Reported measurements

composition	static permittivity (experimental)
PbTe	420
Ba2NaNb5O15 (orthorhombic, unclamped (constant stress), along b, 296 K)	247
ZrO2	21
TiO2 (film, spin coated and annealed)	27
Nd2BaZn0.8Cu0.2O5 (ceramic, at microwave frequency)	21
Bi0.992Gd0.008NbO4 (ceramic, low-temperature orthorhombic, at 4.3 GHz, sintered in N2 at 900 C)	44
LiNbO3 (eps22, unclamped, congruent undoped, in the basal plane, 298 K)	87
PbZr0.9Ti0.1O3 (film, epitaxial (111) sputtered film on Pt/sapphire, along [111])	350
Ba3Sr2Ta4O15 (ceramic, at microwave frequency)	34
CdTiO3 (orthorhombic distorted perovskite, 298 K)	250
CaTi0.34Mg0.22Nb0.44O3 (ceramic, at microwave frequency)	48
Pb0.965La0.025Ti0.965Mn0.01O2.9525 (ceramic, tetragonal perovskite, poled ceramic, at 1 kHz, unclamped, perpendicular to poling axis, in the basal plane, 298 K)	230